{"formula": "SiO2 (amorphous, visible light, exact wavelength for index not clear)", "source": "experimental", "refractive index": 1.5}
{"formula": "TiO2 (film, at 550 nm, substrate at 303 K)", "source": "experimental", "refractive index": 1.9}
{"formula": "La2(CO3)3(H2O)8 (at 589 nm, lanthanite, greatest principal value)", "source": "experimental", "refractive index": 1.6}
{"formula": "Rb4Ce(SO4)4(H2O)3 (at 589 nm, greatest principal value)", "source": "experimental", "refractive index": 1.6}
{"formula": "LiNaSiO3 (at 589 nm, orthorhombic, greatest principal value)", "source": "experimental", "refractive index": 1.6}
{"formula": "BaSO4 (Pnma, at 589 nm, barite, mean of the principal indices)", "source": "experimental", "refractive index": 1.6}
{"formula": "NaSi2AlO6(H2O)3 (at 589 nm, greatest principal value)", "source": "experimental", "refractive index": 1.5}
{"formula": "KNbO3 (at 514.5 nm, along b)", "source": "experimental", "refractive index": 2.2}
{"formula": "SrS (Fm-3m, at 589 nm, B1)", "source": "experimental", "refractive index": 2.1}
{"formula": "Pb2SO4(OH)2 (at 589 nm)", "source": "experimental", "refractive index": 1.9}
{"formula": "Ge", "source": "experimental", "refractive index": 4.3}
{"formula": "V2O5 (film, at 600 nm, sol-gel, sol with added acetone, dense film without Pluronic)", "source": "experimental", "refractive index": 2.2}